formula	refractive index (experimental)
Pr2(SO4)3(H2O)8 (at 589 nm, greatest principal value)	1.5607
Na2Ca(SO4)2 (at 589 nm, least principal value)	1.515
Na2SrBa2Al4F20 (at 589 nm, bøgvadite, least principal value)	1.433
CaV6O16(H2O)9 (at 671 nm, metahewettite, approximate, greatest principal value)	2.23